Experimental results

compound & method & refractive index \\
\hline
S (at 589 nm, monoclinic) & experiment & 2.1 \\
Mg3(AsO4)2(H2O)8 (C2/m, at 589 nm, hörnesite, monoclinic, least principal value) & experiment & 1.6 \\